Laboratory data

Q: What refractive index has been measured for (NH4)3IrCl6(H2O) (at 589 nm, least principal value)?
A: 1.706.

Task: give the experimental result for GaAs (at 200 nm, 300 K).
Answer: refractive index 1.424

Q: What refractive index has been measured for (NH4)2SO4 (at 550 nm)?
A: 1.53.

Q: What refractive index has been measured for Ca2Al1.5Mn1.5(SiO4)3OH (at 589 nm, piemontite, least principal value)?
A: 1.762.

Q: What refractive index has been measured for ZnS (polycrystal, at 600 nm, cubic, CVD, hot isostatically pressed, multispectral grade)?
A: 2.36.

Task: give the experimental result for NaBSi2O6(H2O) (P21, at 589 nm, searlesite, greatest principal value).
Answer: refractive index 1.535

Q: What refractive index has been measured for Fe2O3 (R-3c, at 589 nm, hematite, in the basal plane)?
A: 3.15.

Q: What refractive index has been measured for LiNbO3 (at 589 nm, least principal value)?
A: 2.202.

Task: give the experimental result for SiO2 (at 589 nm, low (α) quartz, in the basal plane).
Answer: refractive index 1.544

Q: What refractive index has been measured for Ge (Fd-3m, at 8000 nm, diamond)?
A: 4.0055.

Task: give the experimental result for S (at 589 nm, sulphur, middle principal value).
Answer: refractive index 2.038

Q: What refractive index has been measured for Fe7Si8O22(OH)2 (at 589 nm, grunerite, monoclinic, least principal value)?
A: 1.686.

Task: give the experimental result for Mn2NaH(SiO3)3 (at 589 nm, serandite, least principal value).
Answer: refractive index 1.68

Task: give the experimental result for GaAs (at 1000 nm, wavelength approximate).
Answer: refractive index 3.43

Task: give the experimental result for Al2O3 (at 1529.52 nm, sapphire, in the basal plane, 297 K).
Answer: refractive index 1.7466

Task: give the experimental result for KCl (at 488 nm).
Answer: refractive index 1.499

Task: give the experimental result for YVO4 (at 532 nm, tetragonal, Nd-doped laser crystal, along c).
Answer: refractive index 2.256

Q: What refractive index has been measured for TlCN (Pm-3m, at 589 nm)?
A: 2.02.

Task: give the experimental result for Ca2PO4Cl (at 589 nm, middle principal value).
Answer: refractive index 1.663

Task: give the experimental result for Li2SO4(H2O) (at 404.7 nm, greatest principal value, 298 K).
Answer: refractive index 1.498

Q: What refractive index has been measured for CuGaSe2 (at 1600 nm, along c, 298 K)?
A: 2.7677.

Q: What refractive index has been measured for GaP (F-43m, sphalerite)?
A: 3.37.

Task: give the experimental result for Ca3Cr2(SiO4)0.4(OH)10.4 (powder, hydrogarnet, approximate value).
Answer: refractive index 1.722

Q: What refractive index has been measured for LiNbO3 (at 633 nm, along c)?
A: 2.2.

Task: give the experimental result for BaCdCl4(H2O)4 (at 589 nm, middle principal value).
Answer: refractive index 1.646

Task: give the experimental result for KI (at 500 nm).
Answer: refractive index 1.673

Q: What refractive index has been measured for CoSeO4(H2O)6 (at 589 nm, monoclinic, single value listed)?
A: 1.5225.

Task: give the experimental result for Ge2N2O (film, GeO2 layer nitrided by long ammonia anneal).
Answer: refractive index 1.8

Q: What refractive index has been measured for Zn (P63/mmc, at 589 nm, hcp)?
A: 1.93.

Q: What refractive index has been measured for Al2(SO4)3(H2O)15.5 (at 589 nm, alunogen, natural, partly dehydrated, least principal value)?
A: 1.46.

Q: What refractive index has been measured for LiNbO3 (at 694 nm, in the basal plane, 293 K)?
A: 2.28.

Task: give the experimental result for Au (film, at 700 nm, very thin film, about 12.6 nm thick).
Answer: refractive index 0.32